Measured properties

| composition | formation enthalpy [kJ/mol], lab-measured |
|---|---|
| TiC (fcc, 298 K) | -183.6 |
| Rb2PbCl6 (298 K) | -1293 |
| La2O3 (P-3m1, A-type (hexagonal), 298.15 K) | -1793 |
| Nd9.33(SiO4)6O2 (oxyapatite, 298 K) | -14617 |
| NbF5 (298 K) | -1813 |
| MoO2Cl2 | -720.1 |
| SnBr2 | -259 |
| Mn(OH)2 (amorphous, fresh precipitate) | -695.38 |
| Mg9Si4O16(OH)2 (clinohumite, 298 K) | -9638 |
| BeSeO4 (298.15 K) | -890.36 |
| SnTe | -59.4 |
| TaC0.982 (298 K) | -140.9 |
| HgSe (α, second-law value, 298.15 K) | -51.2 |
| Nd2O3 (298 K) | -1809.1 |
| UAl2 (fcc, 298 K) | -93.37 |
| BiI3 (298 K) | -150.6 |
| BaO (298 K) | -553.3 |
| CsHSO4 (298 K) | -1145 |
| Zn0.12UO2.95 (298.15 K) | -1238.1 |
| Ce2O3 (P-3m1, A-type, 298 K) | -1802.9 |
| P4O10 (298 K) | -3008 |
| As (β, 298 K) | 4.2 |
| SrSiO3 (C2, monoclinic, 298 K) | -1634 |
| PbCO3 (orthorhombic) | -703 |